Laboratory data

compound	thermal conductivity (experimental) [W/(m K)]
Si3N4 (ceramic, bearing ball material)	32